Laboratory data

Measurements on HoAgSn yield a Néel temperature of 15 K.

By experiment, one obtains for MnAu3 (orthorhombic, approximate) a Néel temperature of 150 K.

By experiment, one obtains for ErBa2Cu3O7 (orthorhombic) a Néel temperature of 0.62 K.

Measurements on Dy (helical order below, ferromagnetic below 85 K) yield a Néel temperature of 179 K.

Measurements on CoO (f.c.c., weighted mean of several measurement methods) yield a Néel temperature of 291 K.

Measurements on Ba3NbFe3Si2O14 (P321) yield a Néel temperature of 26 K.

By experiment, one obtains for GdMo6S8 (Chevrel) a Néel temperature of 0.84 K.

Measurements on GdAg yield a Néel temperature of 140 K.

Measurements on K2FeF5(H2O) (C2/c) yield a Néel temperature of 0.8 K.

By experiment, one obtains for Co3O4 (bulk) a Néel temperature of 30 K.

Measurements on MnF2 (tetragonal) yield a Néel temperature of 68 K.

By experiment, one obtains for NdB6 (approximate value) a Néel temperature of 7 K.

Measurements on MnCO3 (R-3c, rhodochrosite, synthetic crystal) yield a Néel temperature of 34.5 K.

By experiment, one obtains for TbMnO3 (orthorhombic perovskite, onset of incommensurate collinear sinusoidal order) a Néel temperature of 42 K.

Measurements on YFe4Al8 yield a Néel temperature of 100 K.

Measurements on Fe2O3 (R-3c, hematite, weakly ferromagnetic (canted) from 250 to 950 K) yield a Néel temperature of 950 K.

By experiment, one obtains for CoBr2(H2O)6 a Néel temperature of 3.15 K.

By experiment, one obtains for CdV2O4 (I41/amd, tetragonal spinel) a Néel temperature of 35 K.

By experiment, one obtains for Fe2O3 (R-3c, α, corundum) a Néel temperature of 953 K.

Measurements on MnF2 (P42/mnm, rutile) yield a Néel temperature of 67.33 K.

By experiment, one obtains for PrBa2Cu3O6.6 (plane Cu ordering (TN1), approximate) a Néel temperature of 370 K.

By experiment, one obtains for ZnFe2O4 (Fd-3m, normal spinel, approximate value) a Néel temperature of 10 K.

By experiment, one obtains for MnBr2(H2O)4 a Néel temperature of 2.13 K.

Measurements on MnO yield a Néel temperature of 117 K.

Measurements on Ce (β (dhcp)) yield a Néel temperature of 12.5 K.

By experiment, one obtains for DyCo2B2 a Néel temperature of 9.3 K.

By experiment, one obtains for K2FeF4 a Néel temperature of 67.2 K.

Measurements on DyOOH (P21/m, powder, monoclinic) yield a Néel temperature of 7.2 K.

Measurements on EuFeO3 (Pnma, orthorhombic perovskite, canted, weak ferromagnetism) yield a Néel temperature of 662 K.

By experiment, one obtains for Co3B7O13I a Néel temperature of 38 K.

By experiment, one obtains for GdFeO3 (Fe sublattice ordering) a Néel temperature of 650 K.

Measurements on LaTiO3 (perovskite) yield a Néel temperature of 146 K.